Measured properties

compound	bond length (experimental) [Å]
Fe2B (I4/mcm, CuAl2 type, for Fe-Fe)	2.4
Xe (solid, for Xe-Xe, 4 K)	4.3
CaAl2Si2O8 (P-1, anorthite, mean of T1mzi site, for Si-O)	1.6
Ni (for Ni-Ni)	2.5
Y0.6Pr0.4Ba2Cu3O7 (orthorhombic, Cu(2)-O(1) bond, for Cu-O)	2.3
MgSO4(H2O)4 (water-sulfate bond with O...O 2.83 A, angle 174 deg, for O-H)	0.99
Pb3O4 (for Pb-O)	2.2
Li2CrO4 (R-3, phenacite structure, for Li-O)	2
Ca2B6O11(H2O)5 (colemanite, phase I, hydroxyl O(5)-H(54), site C, for O-H, 296 K)	0.98
LiMnPO4 (mean over octahedral Li-O distances, for Li-O)	2.2
AlN (P63mc, wurtzite, for Al-N)	1.9
MgSO4(H2O)7 (mean of six in MeO6 octahedron, for Mg-O)	2.1
Cs2Nb4O11 (Pnn2, mean, octahedral Nb, for Nb-O)	2
(Mn0.983Fe0.017)2O3 (Ia-3, cubic bixbyite, mixed Mn/Fe 24(d) site, shortest of three distances, for Mn-O, 298 K)	1.9
Te (P3121, α, A8, for Te-Te, 298 K)	2.8
Mn2O3 (orthorhombic bixbyite, shortest of several Mn-O distances, for Mn-O)	1.9
Te(OH)6 (P21/c, monoclinic, shortest, Te(1)-O(2), for Te-O)	1.9
Gd2Br2C2 (monoclinic, within C2 unit, for C-C)	1.3
TaS3 (P21/m, monoclinic, Ta III-S(7), triangular base, for Ta-S)	2.5
SrPt(CN)4(H2O)5 (C2/m, intra-chain Pt-Pt stacking distance, for Pt-Pt)	3.6
CdSb (orthorhombic, for Cd-Cd)	3
CsCuCl3 (longer of two short bond lengths in Jahn-Teller distorted coordination, for Cu-Cl)	2.4
KAl(MoO4)2 (P-3m1, for Al-O)	1.9
Th0.23Pd0.77 (P63/mmc, powder, D0_24 (TiNi3 type), for Th-Pd)	2.9
Te (Te-I, intra-chain distance, for Te-Te)	2.8
MnO2 (γ, for Mn-O)	1.8
ZnCO3 (smithsonite, cation-oxygen distance, six-fold site mean, for Zn-O)	2.1
Cr2S3 (for Cr-S)	2.4
OsSe2 (for Os-Se)	2.5
ZnCr2S4 (Fd-3m, spinel, octahedral site, for Cr-S)	2.4
Ni3B7O13I (F-43c, powder, boracite type, for Ni-I)	3
K2SnCl4(H2O) (shortest bond at three-coordinate Sn(II), for Sn-Cl)	2.5